Measured properties

Measurements on CdTe (heavy hole, along [100]) yield a hole mass of 0.72 m_e.

By experiment, one obtains for InP (heavy holes) a hole mass of 0.58 m_e.

By experiment, one obtains for In0.53Ga0.47As (heavy holes) a hole mass of 0.65 m_e.

Measurements on PbTe (Fm-3m, rock-salt, 300 K) yield a hole mass of 0.05 m_e.